Measured properties

- Pb(Zn0.0667Nb0.1333Zr0.4Ti0.4)O3 (ceramic, perovskite): ferroelectric Curie temperature (lab-measured) 325 °C
- (Pb0.76Ca0.24)((Co0.50W0.50)0.04Ti0.96)O3 (ceramic, 2 mol% MnO added): ferroelectric Curie temperature (lab-measured) 255 °C
- BaTiO3 (ceramic, doped with 0.5 wt% Yb2O3): ferroelectric Curie temperature (lab-measured) 124 °C
- BaAl1.7Li0.3O3.4F0.6: ferroelectric Curie temperature (lab-measured) 140 °C
- K0.44Na0.52Li0.04Nb0.86Ta0.1Sb0.04O3 (ceramic, grain-textured): ferroelectric Curie temperature (lab-measured) 253 °C
- PbTiO3 (approximate): ferroelectric Curie temperature (lab-measured) 500 °C
- BaTiO3 (tetragonal, tetragonal to cubic transition): ferroelectric Curie temperature (lab-measured) 120 °C
- Pb0.89La0.06Sr0.05(Zr0.95Ti0.05)O3 (ceramic, ferroelectric to paraelectric; antiferroelectric at room temperature): ferroelectric Curie temperature (lab-measured) 232 °C